Researchers measured Co (chemical diffusion, 0.49 at% C, for C, 1123 to 1373 K) and found that its activation energy of diffusion is 41.5 kcal/mol.
When Ag (for Sn) is measured, the activation energy of diffusion is 39 kcal/mol.
Researchers measured Nb (for Cr, 1220 to 1766 K) and found that its activation energy of diffusion is 80.59 kcal/mol.
Researchers measured Co (polycrystal, γ, for Ni, 1403 to 1643 K) and found that its activation energy of diffusion is 67.4 kcal/mol.